Measured properties

YBa2Cu3O7 (film, as-deposited c-axis film on YSZ, nominally full oxygen content) by measurement -> unit cell c = 11.67 Å
UAl0.8Ni4.2 (F-43m, UNi5 type (AuBe5 type), cubic) by measurement -> unit cell a = 6.805 Å